Experimental results

[measured] Cu (typical value for natural mineral): density = 8.94 g/cm³
[measured] Al (77.2 K): density = 2.73 g/cm³
[measured] BaF2 (Fm-3m, powder, CaF2 type, 300 K): density = 4.9 g/cm³
[measured] Na2Mg(CO3)2 (eitelite): density = 2.73 g/cm³
[measured] Sb2O4 (powder, specific gravity, heated for 42 h): density = 6.643 g/cm³
[measured] LuB6: density = 5.74 g/cm³
[measured] Cu (hard-drawn, 293 K): density = 8.89 g/cm³
[measured] Ca4Mn6(AsO4)4(OH)8(H2O)18 (wallkilldellite, hexagonal, calculated from X-ray cell): density = 2.9 g/cm³
[measured] MnS (alabandite, specific gravity): density = 4 g/cm³
[measured] As (gray, 287.2 K): density = 5.73 g/cm³
[measured] K2ZrSi6O15 (dalyite, specific gravity of mineral): density = 2.84 g/cm³
[measured] H2SeO4(H2O) (288 K): density = 2.627 g/cm³
[measured] Ni0.792Fe0.208: density = 8.6 g/cm³
[measured] Ca5(PO4)3OH (hydroxylapatite, 298 K): density = 3.146 g/cm³
[measured] (NH4)2OsCl6 (cubic, 293 K): density = 2.93 g/cm³
[measured] CuSO4(H2O)5 (298 K): density = 2.281 g/cm³
[measured] Al2(UO2)(PO4)2(OH)2(H2O)8 (furongite, triclinic): density = 3 g/cm³
[measured] K2MgCa2(SO4)4(H2O)2 (polyhalite): density = 2.7 g/cm³
[measured] Ti (β, high-temperature phase, first solid formed on freezing): density = 4.35 g/cm³
[measured] V2O5 (orthorhombic): density = 3.35 g/cm³
[measured] Na2S2O6(H2O)2 (orthorhombic): density = 2.189 g/cm³
[measured] Ga2Te3 (F-43m, sphalerite): density = 5.75 g/cm³
[measured] Mg2SiO4 (300 K): density = 3.222 g/cm³
[measured] Al2O3 (R-3c, corundum, white electrofused abrasive grain, 99.78 wt% Al2O3): density = 3.96 g/cm³